Measured properties

compound & method & refractive index \\
\hline
H2KAl(PO4)2(H2O)1 (at 589 nm, middle principal value) & experiment & 1.536 \\